Reported measurements

As measured, Na (α) is found to have a unit cell of a = 3.767 Å, c = 6.154 Å.

As measured, UFe4P12 (Im-3, filled skutterudite) is found to have a unit cell of a = 7.773 Å.